Laboratory data

Mn3Zn0.99N (Pm-3m, polycrystal, antiperovskite, for Mn-N, 295 K) | measured | bond length 1.9503 Å
ThMn2Si2 (I4/mmm, ThCr2Si2 type, for Si-Si) | measured | bond length 2.39 Å